Ce₃Br(SiS₄)₂
Forbidden gap: 2.82 eV

CaAl₂Si₂
Forbidden gap: 0 eV